Values from experiment

Researchers measured Pd3B (Pnma, cementite type, average of shortest distances, for Pd-B) and found that its bond length is 2.17 Å. When Au (Fm-3m, fcc, for Au-Au) is measured, the bond length is 2.87 Å. When InAs (for In-As) is measured, the bond length is 2.619 Å. Researchers measured KMgF3 (Pm-3m, perovskite, for Mg-F) and found that its bond length is 1.99 Å.